When K2MnF6 (powder, hexagonal) is measured, the unit cell is c = 9.35 Å.
When Ca6Y4Si2P4O26 (apatite) is measured, the unit cell is a = 9.36 Å, c = 6.84 Å.
Researchers measured Ga2S3 (γ, monoclinic) and found that its unit cell is b = 6.41 Å, c = 7.04 Å.
Researchers measured BaZrO3 (Pm-3m, powder, cubic perovskite, doped with 0.5% Eu) and found that its unit cell is a = 4.2 Å.
When Gd14Mo4O33 (powder, rhombohedral, Sm14Mo4O33 type, hexagonal cell) is measured, the unit cell is a = 9.89 Å, c = 9.51 Å.
Researchers measured Ca(Tb0.5Ta0.5)O3 (perovskite, monoclinic) and found that its unit cell is a = 4.03 Å, b = 4.03 Å, c = 4.03 Å.
Researchers measured SrAl4 (I4/mmm, BaAl4 type) and found that its unit cell is a = 4.46 Å.
When Ti5Si3 (hexagonal) is measured, the unit cell is c = 5.16 Å.
When CoP1.5As1.5 (Im-3, polycrystal, skutterudite, hot-pressed, nominal composition, sample 90-95% skutterudite phase) is measured, the unit cell is a = 7.96 Å.
When GdRu2 (P63/mmc, MgZn2 type (C14)) is measured, the unit cell is a = 5.28 Å, c = 8.9 Å.
Researchers measured Cu2O(SO4) (dolerophanite, 298 K) and found that its unit cell is a = 9.36 Å, b = 6.31 Å, c = 7.63 Å.
Researchers measured Ca10(SiO4)3(SO4)3F2 (powder, hexagonal) and found that its unit cell is a = 9.45 Å, c = 6.94 Å.
Researchers measured Zr (α, hexagonal close-packed) and found that its unit cell is a = 3.23 Å, c = 5.14 Å.
Researchers measured Co(NH3)6I3 (Fm-3m) and found that its unit cell is a = 10.9 Å.
When Sr0.4Pb0.6RuO3 (orthorhombic perovskite, quenched from high pressure) is measured, the unit cell is a = 5.55 Å, b = 5.6 Å, c = 7.86 Å.
Researchers measured Ag2HgSnSe4 (orthorhombic) and found that its unit cell is c = 6.97 Å.
When PbAl2(CO3)2(OH)4(H2O) (dundasite) is measured, the unit cell is b = 16.35 Å.
When Mn (I-43m, α, vacuum-distilled Mn) is measured, the unit cell is a = 8.89 Å.
When NH4HCO3 (teschemacherite) is measured, the unit cell is a = 7.25 Å, b = 10.71 Å, c = 8.75 Å.
Researchers measured Pb(OH)Cl (PbCl2 type (C23)) and found that its unit cell is a = 7.12 Å, b = 4.02 Å, c = 9.72 Å.
When Cu3BiS3 (wittichenite) is measured, the unit cell is a = 7.66 Å, b = 10.31 Å, c = 6.69 Å.
Researchers measured Pd0.8Ti0.2 (Pm-3m, γ, ordered L1_2) and found that its unit cell is a = 3.88 Å.
Researchers measured Al2Si2O5(OH)4 (kaolinite) and found that its unit cell is a = 5.15 Å, b = 8.95 Å, c = 7.4 Å.
Researchers measured Ho2Co7B3 (P6/mmm, 298 K) and found that its unit cell is c = 12.88 Å.